Experimental results

- HI(H2O)3: melting point (experimental) -48 °C
- K3B3O3F6: melting point (experimental) 560 °C
- CdI2 (α, C6): melting point (experimental) 387 °C
- LiNbO3: melting point (experimental) 1260 °C
- SrCl2 (approximate): melting point (experimental) 873 °C
- NiSi2: melting point (experimental) 992 °C
- Cu2ZnSiSe4 (orthorhombic, incongruent): melting point (experimental) 973 °C
- Mg2SiO4 (Pnma, forsterite, congruent): melting point (experimental) 1860 °C